Measured properties

Q: What bond length has been measured for Mn4Si7 (P-4c2, for Mn-Mn)?
A: 2.97 Å.

Task: give the experimental result for ZnGeP2 (chalcopyrite, for Ge-P).
Answer: bond length 2.332 Å

Task: give the experimental result for V2O5 (Pmmn, orthorhombic, ladder oxygen O_III, longer bond, for V-O).
Answer: bond length 2.02 Å

Task: give the experimental result for CuWO4 (P-1, distorted wolframite, shortest of six, for Cu-O).
Answer: bond length 1.961 Å

Task: give the experimental result for Dy2(SO4)3(H2O)8 (to O(8), one of eight Dy-O, for Dy-O).
Answer: bond length 2.411 Å

Task: give the experimental result for B (β-rhombohedral, mean within B84 units, for B-B).
Answer: bond length 1.83 Å

Task: give the experimental result for VO (Fm-3m, NaCl type, metal-metal distance, 15.5% vacancies, for V-V).
Answer: bond length 2.868 Å

Q: What bond length has been measured for AuCl (zigzag chain structure, for Au-Cl)?
A: 2.36 Å.

Task: give the experimental result for H2O (ice II, average hydrogen-bond length, for O-O, 110 K).
Answer: bond length 2.8 Å

Task: give the experimental result for Zr3S4 (Fd-3m, NaCl-type superstructure, Zr(1) site, for Zr-S).
Answer: bond length 2.576 Å

Task: give the experimental result for CoPdO2 (R-3m, delafossite, for Pd-Pd).
Answer: bond length 2.83 Å

Q: What bond length has been measured for NdTe3 (NdTe3 type (oC16), for Te-Te)?
A: 3.08 Å.

Task: give the experimental result for FeS2 (marcasite, shortest metal-metal distance, across shared octahedral edge, for Fe-Fe, along c).
Answer: bond length 3.38 Å

Task: give the experimental result for YBa2Cu3O6.91 (Pmmm, orthorhombic, Y-O(3), for Y-O).
Answer: bond length 2.405 Å

Q: What bond length has been measured for Cd(OH)2 (P-3m1, brucite type, for Cd-O)?
A: 2.316 Å.

Task: give the experimental result for Rh (for Rh-Rh).
Answer: bond length 2.69 Å

Task: give the experimental result for K7Ta(SO4)6 (R-3, for Ta-O).
Answer: bond length 1.957 Å

Task: give the experimental result for Mg2SiO4 (Imma, beta (modified spinel), mean, M2 octahedron, for Mg-O).
Answer: bond length 2.084 Å

Q: What bond length has been measured for Os (hcp, for Os-Os)?
A: 2.68 Å.

Q: What bond length has been measured for CrB2 (AlB2 type, for B-B)?
A: 1.714 Å.

Q: What bond length has been measured for Rb2Pt(CN)4(FHF)0.4 (spacing along Pt chain, for Pt-Pt)?
A: 2.8 Å.

Q: What bond length has been measured for Ti2O3 (R-3c, corundum type, across shared octahedral face, for Ti-Ti, 621 K)?
A: 2.685 Å.

Q: What bond length has been measured for VS4 (C2/c, VS4 type, monoclinic I2/c, S(3)-S(4) pair, for S-S)?
A: 2.042 Å.

Q: What bond length has been measured for K3W2Cl9 (P63/m, longer of two W-Cl distances, for W-Cl)?
A: 2.48 Å.

Task: give the experimental result for Pr2Si2O7 (P21/c, G-type, mean of eight, Pr(2) site, for Pr-O).
Answer: bond length 2.51 Å

Task: give the experimental result for AuSb2 (Pa-3, pyrite, for Au-Sb).
Answer: bond length 2.77 Å

Task: give the experimental result for Fe2SiO4 (Pnma, olivine, one of four bonds in tetrahedron, for Si-O).
Answer: bond length 1.634 Å

Q: What bond length has been measured for Cs3BAs2 (C2/c, for B-As)?
A: 1.879 Å.

Task: give the experimental result for YB2C (tetragonal, for Y-B).
Answer: bond length 2.73 Å

Task: give the experimental result for TlCl (for Tl-Cl).
Answer: bond length 3.32 Å

Task: give the experimental result for YBa2(Cu0.70Co0.30)3O7 (powder, tetragonal, short Co-O shell around Co dopant; oxygen content 7-delta, for Co-O).
Answer: bond length 1.87 Å

Q: What bond length has been measured for KMnCl3(H2O)2 (longer Mn-Cl1 bond in octahedron, for Mn-Cl)?
A: 2.594 Å.